Measured properties

Q: What density has been measured for AlVO4(H2O)3 (steigerite, calculated from X-ray cell)?
A: 2.58 g/cm³.

Q: What density has been measured for CoSe (P63/mmc, freboldite)?
A: 7.56 g/cm³.

Q: What density has been measured for Ni (commercially pure nickel, grade Ni200)?
A: 8.89 g/cm³.

Task: give the experimental result for TiF3 (298 K).
Answer: density 2.98 g/cm³

Q: What density has been measured for Ca3Fe2(SiO4)3 (Ia-3d, andradite, natural gem mineral)?
A: 3.84 g/cm³.

Task: give the experimental result for SrCO3 (Pnma, strontianite, given as specific gravity).
Answer: density 3.785 g/cm³

Task: give the experimental result for PuSi (Pnma, orthorhombic, B27 (FeB type), calculated from lattice constants).
Answer: density 10.15 g/cm³

Q: What density has been measured for Cu3(CO3)2(OH)2 (azurite, specific gravity of natural mineral)?
A: 3.77 g/cm³.

Task: give the experimental result for BS2 (298 K).
Answer: density 1.55 g/cm³

Task: give the experimental result for Mn3O4 (hausmannite).
Answer: density 4.876 g/cm³

Task: give the experimental result for Er (298 K).
Answer: density 9.04 g/cm³

Q: What density has been measured for CuBaSiTe3 (monoclinic, from X-ray cell)?
A: 5.444 g/cm³.

Task: give the experimental result for NaCaB5O6(OH)6(H2O)5 (ulexite).
Answer: density 1.91 g/cm³

Q: What density has been measured for MgO (73 K)?
A: 3.5995 g/cm³.

Q: What density has been measured for TeO2 (paratellurite, 293 K)?
A: 5.9 g/cm³.

Q: What density has been measured for Ca9Si6O18(OH)6(H2O)8 (P-1, jennite)?
A: 2.325 g/cm³.

Task: give the experimental result for PrRh1.2Sn4.2 (phase I, primitive cubic, 298 K).
Answer: density 8.3 g/cm³

Q: What density has been measured for HgGa2Se4 (I-4, direct experimental density, not x-ray)?
A: 6.1 g/cm³.

Task: give the experimental result for PbCuSO4(OH)2 (P21/m, linarite).
Answer: density 5.3 g/cm³

Task: give the experimental result for InP (F-43m, zinc blende, 300 K).
Answer: density 4.787 g/cm³

Q: What density has been measured for Tl2O3 (black oxide)?
A: 10.19 g/cm³.

Q: What density has been measured for Rh (293 K)?
A: 12.39 g/cm³.

Task: give the experimental result for Fe2TiO4 (ulvospinel).
Answer: density 4.776 g/cm³

Q: What density has been measured for Na (273 K)?
A: 0.9721 g/cm³.